Reported measurements

H2O (ice, ice, value used for sea-level conversion) | measured | density 917 kg/m³
TaN (ε) | measured | density 13800 kg/m³
Co (298 K) | measured | density 8800 kg/m³
Zn (approximate, 293 K) | measured | density 7100 kg/m³
U (α, 500 K) | measured | density 18900 kg/m³
La2O3 | measured | density 6560 kg/m³
Fe2O3 (polishing rouge, 293 K) | measured | density 5200 kg/m³
Nd (α, 297 K) | measured | density 7010 kg/m³
TiO2 (298 K) | measured | density 4160 kg/m³
C (Fd-3m, diamond, at STP) | measured | density 3500 kg/m³
HfB2 (hexagonal) | measured | density 11200 kg/m³
As2S3 (monoclinic, 298 K) | measured | density 3430 kg/m³
Mg1.8Fe0.2SiO4 (Fd-3m, ringwoodite, hydrous sample, water content not in formula) | measured | density 3650 kg/m³
SiO2 (C2/c, coesite) | measured | density 2930 kg/m³
UN (theoretical density, 298 K) | measured | density 14400 kg/m³
Eu (293 K) | measured | density 5200 kg/m³
Ti (hexagonal 6/mmm) | measured | density 4500 kg/m³
Pr (298 K) | measured | density 6780 kg/m³
Se (most common modification) | measured | density 4790 kg/m³